Values from experiment

Q: What standard entropy has been measured for Ti3O5 (α, 298.15 K)?
A: 129 J/(mol K).